- VO2 (P21/c, monoclinic M1, insulating phase): optical gap (measured) 0.6 eV
- ZnO (film, undoped, spray-deposited): optical gap (measured) 3.3 eV
- Si (film, polycrystalline hot-wire CVD film, 95% crystalline fraction): optical gap (measured) 1.1 eV
- Cr2O3: optical gap (measured) 3.1 eV
- Zn0.35Ni0.65O (Fm-3m, film, NaCl structure, PLD film on quartz, UV-VIS/NIR absorption): optical gap (measured) 3.3 eV
- WSe2 (monolayer, A exciton emission peak, direct, CVD monolayer on sapphire, photoluminescence): optical gap (measured) 1.61 eV
- Si0.7H0.3 (amorphous, a-Si:H with 30 at.% H, approximate): optical gap (measured) 2.0 eV
- WO3 (film, indirect, diffuse reflectance Tauc plot): optical gap (measured) 2.63 eV
- AgIn5S8 (Fd-3m, spinel, direct transition, 300 K): optical gap (measured) 1.7 eV
- Si (amorphous, film, hydrogenated a-Si:H, n-type doped, PECVD): optical gap (measured) 1.74 eV
- CsBr: optical gap (measured) 7.0 eV
- La0.8Ca0.2Cr0.87Co0.1Cu0.03O3 (direct, (αhν)^2 plot, UV-vis absorption): optical gap (measured) 1.93 eV